{"formula": "Cu", "source": "experimental", "Grüneisen parameter": 2}
{"formula": "Pd", "source": "experimental", "Grüneisen parameter": 2.23}
{"formula": "Th (at normal volume (V/V0 = 1))", "source": "experimental", "Grüneisen parameter": 1.12}
{"formula": "GaAs (high-temperature value)", "source": "experimental", "Grüneisen parameter": 0.75}
{"formula": "Gd", "source": "experimental", "Grüneisen parameter": 0.5}
{"formula": "Pb", "source": "experimental", "Grüneisen parameter": 2.3}
{"formula": "SmRu4P12 (Im-3, filled skutterudite)", "source": "experimental", "Grüneisen parameter": 3.3}
{"formula": "MgF2 (298 K)", "source": "experimental", "Grüneisen parameter": 1.02}
{"formula": "MgSiO3 (orthorhombic, from measured expansion, bulk modulus and heat capacity, 298 K)", "source": "experimental", "Grüneisen parameter": 0.926}
{"formula": "Cu (nominal value, 300 K)", "source": "experimental", "Grüneisen parameter": 1.9}
{"formula": "Sb2Te3 (270 K)", "source": "experimental", "Grüneisen parameter": 2.3}
{"formula": "Zr (high-temperature harmonic limit, corrected to fixed volume)", "source": "experimental", "Grüneisen parameter": 0.9}
{"formula": "Ta (293 K)", "source": "experimental", "Grüneisen parameter": 1.75}
{"formula": "Mg2SiO4 (α (olivine), mean over range, from heat capacity, expansion, volume and bulk modulus, 350 to 700 K)", "source": "experimental", "Grüneisen parameter": 1.2}
{"formula": "TlCdF3", "source": "experimental", "Grüneisen parameter": 1.24}
{"formula": "CaO", "source": "experimental", "Grüneisen parameter": 1.31}